{"formula": "CaLaBaCu2.85Fe0.15O7 (P4/mmm, relative to metallic Fe at RT; doublet F/C, Fe at Cu(2) site, for Fe, 298 K)", "source": "measured", "isomer shift [mm/s]": 0.341}
{"formula": "LuFe4B (against alpha-Fe, 2c site, for Fe, 77 K)", "source": "measured", "isomer shift [mm/s]": -0.09}
{"formula": "K2FeO4 (relative to alpha-Fe, for Fe)", "source": "measured", "isomer shift [mm/s]": -0.9}
{"formula": "Fe3.15Ni17.85Sn2B6 (polycrystal, τ, site IV, relative to 57Co(Rh), for Fe, 300 K)", "source": "measured", "isomer shift [mm/s]": 0.09}
{"formula": "K2SnCl6 (relative to SnO2, for Sn)", "source": "measured", "isomer shift [mm/s]": 0.45}
{"formula": "Fe1.7Ti0.3O3 (ilmenite-hematite solid solution, against sodium nitroprusside, sextet with 47.6 T, mixed Fe2+/Fe3+, for Fe, 298 K)", "source": "measured", "isomer shift [mm/s]": 0.8}
{"formula": "(Ca0.98Na0.03)(Mg0.68Al0.16Fe0.10Ti0.04)(Si1.77Al0.23)O6 (C2/c, powder, diopside, Fe2+, against alpha-Fe, for Fe, 225 K)", "source": "measured", "isomer shift [mm/s]": 1.21}
{"formula": "NpNi2 (Fd-3m, cubic Laves phase, relative to NpO2, for Np, 4.2 K)", "source": "measured", "isomer shift [mm/s]": -11}
{"formula": "Fe4.2Co0.1Ni4.7S8 (pentlandite, centre shift vs Fe, tetrahedral site, for Fe, 298 K)", "source": "measured", "isomer shift [mm/s]": 0.36}
{"formula": "MgFeSiO4 (Pnma, powder, olivine, Fe2+ at M2, against alpha-Fe at room temperature, annealed at 800 C, for Fe, 573 K)", "source": "measured", "isomer shift [mm/s]": 1}
{"formula": "Ru(NH3)5(SO2)Cl2 (centre shift relative to Ru metal, for Ru, 4.2 K)", "source": "measured", "isomer shift [mm/s]": -0.61}
{"formula": "YFeO3 (powder, perovskite, relative to alpha-Fe at room temperature; in milled and annealed mixture, for Fe, 298 K)", "source": "measured", "isomer shift [mm/s]": 0.37}
{"formula": "AuSn (119Sn, relative to beta-Sn absorber, for Sn)", "source": "measured", "isomer shift [mm/s]": -0.25}
{"formula": "Fe2F5(H2O)2 (Fe3+ site, relative to sodium nitroprusside, for Fe, 295 K)", "source": "measured", "isomer shift [mm/s]": 0.7}
{"formula": "YFe0.04Co3.96B (6i site, relative to 57CoRh source, for Fe, 295 K)", "source": "measured", "isomer shift [mm/s]": -0.11}
{"formula": "CaLaBaCu2.79Fe0.21O7 (P4/mmm, relative to metallic Fe at RT; doublet A, Fe at Cu(1) chain site, fourfold oxygen coordination, for Fe, 298 K)", "source": "measured", "isomer shift [mm/s]": 0.122}
{"formula": "CsI3 (129I, relative to ZnTe; one of three inequivalent iodine sites, the one with largest quadrupole coupling, for I, 4 K)", "source": "measured", "isomer shift [mm/s]": 1.4}
{"formula": "Rb2TeI6 (against 125I/Cu, for Te, 80 K)", "source": "measured", "isomer shift [mm/s]": 1.53}
{"formula": "FeBr2 (relative to iron metal, for Fe, 4.2 K)", "source": "measured", "isomer shift [mm/s]": 1.12}
{"formula": "NaSn(OH)3 (relative to alpha-Sn, for Sn)", "source": "measured", "isomer shift [mm/s]": 0.6}
{"formula": "K4Fe(NCS)6(H2O)4 (relative to Fe metal, for Fe, 298 K)", "source": "measured", "isomer shift [mm/s]": 1.15}
{"formula": "Ir (191Ir 82 keV line, against 191Pt/Pt source, for Ir, 4.2 K)", "source": "measured", "isomer shift [mm/s]": 0.654}
{"formula": "Fe3.15Ni17.85Sn2B6 (polycrystal, τ, site I, relative to 57Co(Rh), for Fe, 300 K)", "source": "measured", "isomer shift [mm/s]": 0.17}
{"formula": "Fe3O4 (powder, A site, relative to alpha-Fe, in used catalyst, for Fe, 77 K)", "source": "measured", "isomer shift [mm/s]": 0.42}
{"formula": "Ca2AlFeO5 (powder, brownmillerite, against metallic iron, magnetic site 1 (larger field), for Fe, 298 K)", "source": "measured", "isomer shift [mm/s]": 0.33}
{"formula": "Fe2O3 (powder, maghemite, relative to alpha-Fe; tetrahedral A site Fe3+; natural sample, for Fe, 80 K)", "source": "measured", "isomer shift [mm/s]": 0.37}
{"formula": "Fe3C (Pnma, cementite (θ), against α-Fe; synthesized, for Fe, 298 K)", "source": "measured", "isomer shift [mm/s]": 0.18}
{"formula": "Zn2TiO4 (inverse spinel, centre shift including second-order Doppler shift, relative to wurtzite ZnO, site 1 of 4, for Zn)", "source": "measured", "isomer shift [mm/s]": 0.0024}
{"formula": "Fe0.632Ni0.343C0.025 (against alpha-Fe, low-field component, for Fe)", "source": "measured", "isomer shift [mm/s]": 0.058}
{"formula": "Fe4N (face-centre Fe_B site, relative to iron metal, for Fe, 298 K)", "source": "measured", "isomer shift [mm/s]": 0.28}
{"formula": "MgSnCl6(H2O)6 (relative to SnO2, for Sn)", "source": "measured", "isomer shift [mm/s]": 0.49}
{"formula": "Fe2Ti2O7 (film, relative to alpha-Fe, for Fe)", "source": "measured", "isomer shift [mm/s]": 0.462}